Measured properties

formula	linear thermal expansion coefficient (experimental) [10⁻⁶/K]
Zr (α, in the basal plane, 873 K)	6.945
Mn (α, 4 K)	-0.11
Os (hexagonal, 298 K)	4.6
MgCr2O4 (Fd-3m, spinel, 273 to 1473 K)	8.2
CuGaSe2 (I-42d, chalcopyrite, along c, 300 to 670 K)	5.2
Sb (as-cast, 273 to 373 K)	9.9
ThO2 (Fm-3m, fluorite, mean coefficient up to this temperature, 1773 K)	10.4
Pu (Fddd, γ, face-centered orthorhombic, high-temperature phase)	34.6
Nb2AsC (211 MAX phase, along c)	10.6
CsAlSi2O6 (pollucite, made by Cs ion exchange of lithium and sodium aluminosilicates)	3
C (Fd-3m, film, diamond, polycrystalline membrane)	1
Al2O3 (in the basal plane, 273 to 1200 K)	7.8
SiC (hexagonal, along a)	4.3
B4C (ceramic, mean up to the given temperature)	7.1
Mo3Si (cubic)	7.11
SiC (discontinuous crystalline fibre)	4.3
PtTe2 (P-3m1, powder, Cd(OH)2 type, along a, 293 to 1143 K)	5.8
V2AlC	9.4
YAlO3 (perovskite, along a)	7.7
VO2 (P42/mnm, rutile, metallic phase, just above the 340 K transition, along a)	4
Ca5(PO4)3F (P63/m, apatite, Nd-doped)	9
Be13Zr (1000 K)	19
Mo0.817W0.183 (provisional values, well-annealed alloy, 293 K)	4.9
Zr (commercially pure, grade 702)	5.9